[experimental] K2Si4O9: melting point = 1073 K
[experimental] CsI: melting point = 894 K
[experimental] Mg (hcp): melting point = 924 K
[experimental] CoSi2: melting point = 1593 K
[experimental] Cu (fcc): melting point = 1353 K
[experimental] Ag2Te (Fm-3m, β): melting point = 1228 K
[experimental] Nb: melting point = 2740 K
[experimental] Ti (polycrystal, metal wire): melting point = 1930 K
[experimental] GeH4 (C, I): melting point = 107.26 K
[experimental] Zn (freezing point): melting point = 692.68 K
[experimental] NbB2 (P6/mmm): melting point = 3309 K
[experimental] Y: melting point = 1780 K
[experimental] Al: melting point = 934 K
[experimental] Tl (Im-3m, bcc): melting point = 575 K
[experimental] ReO3F: melting point = 420.15 K
[experimental] POF2Cl: melting point = 176.6 K
[experimental] HgCl2: melting point = 550.15 K
[experimental] Na: melting point = 369.5 K
[experimental] Tc (P63/mmc, hcp): melting point = 2430 K
[experimental] Mg24Dy5: melting point = 883 K
[experimental] HCl (Solid II): melting point = 158.91 K
[experimental] ReF6 (I): melting point = 291.8 K
[experimental] Rb9O2: melting point = 313 K
[experimental] Al3Fe: melting point = 1420 K
[experimental] CaTiSiO5 (monoclinic): melting point = 1655 K
[experimental] MgBr2 (trigonal): melting point = 983 K
[experimental] HgI (tetragonal): melting point = 563 K
[experimental] YPo (Fm-3m, NaCl type): melting point = 1973 K
[experimental] ZrC0.85 (Fm-3m, NaCl type, congruent, from assessed phase diagram): melting point = 3700 K
[experimental] Cu2S (cubic): melting point = 1402 K
[experimental] Ga2S3 (γ, at 0.017 bar): melting point = 1360 K
[experimental] SrO: melting point = 2811 K